According to lab measurements, CuCr2Se3Br (spinel) has a Curie temperature of 274 K.

According to lab measurements, Tb (helix to planar ferromagnet transition) has a Curie temperature of 220 K.

In the laboratory, Mn1.00Fe0.82Co0.13P0.51Si0.45B0.04 (on heating, in 1 T, first-order transition) shows a Curie temperature of 272 K.

According to lab measurements, Fe2O3 (γ) has a Curie temperature of 873 K.

According to lab measurements, La0.8Sr0.2MnO3 (approximate) has a Curie temperature of 310 K.

According to lab measurements, Gd0.95Th0.05 has a Curie temperature of 273 K.

According to lab measurements, Eu2Ba6Al8Si36 (type-I clathrate) has a Curie temperature of 33 K.

In the laboratory, CuK2Cl4(H2O)2 shows a Curie temperature of 0.88 K.

In the laboratory, UPTe (I4/mmm, UGeTe type) shows a Curie temperature of 85 K.

In the laboratory, Na2Fe2F7 (weberite) shows a Curie temperature of 84 K.

In the laboratory, NdOs4Sb12 (filled skutterudite) shows a Curie temperature of 0.9 K.

According to lab measurements, Nd1.1Fe4B4 has a Curie temperature of 14 K.

According to lab measurements, Sr2FeMoO6 (double perovskite, approximate value) has a Curie temperature of 415 K.

In the laboratory, FeOOH (feroxyhyte) shows a Curie temperature of 440 K.

In the laboratory, NiMnSb shows a Curie temperature of 750 K.

According to lab measurements, Mn3Ga has a Curie temperature of 743 K.

In the laboratory, Zn0.934Co0.066O (film, epitaxial PLD film on (0001) sapphire) shows a Curie temperature of 300 K.

In the laboratory, Co3B (Pnma, Fe3C type) shows a Curie temperature of 747 K.

According to lab measurements, La0.67Ca0.33MnO3 (film, thick film on YSZ, sintered 1400 C in air, 1 T field) has a Curie temperature of 263 K.

In the laboratory, Fe4N (Pm-3m, γ') shows a Curie temperature of 767 K.

According to lab measurements, Fe0.467V0.533 (Pm-3m, CsCl type (B2), approximate, metastable ordered phase) has a Curie temperature of 280 K.

In the laboratory, La0.5Bi0.5Mn0.67Ni0.33O3 (Pnma, orthorhombic perovskite) shows a Curie temperature of 97 K.

In the laboratory, Ca3Sb1.5Fe3.5O12 shows a Curie temperature of 55 K.

In the laboratory, Y2Fe17 shows a Curie temperature of 302 K.